The valence and conduction bands of Tl2SiSe3 are separated by 2.1 eV.

TlNi2Se2 has no band gap: it is a metal.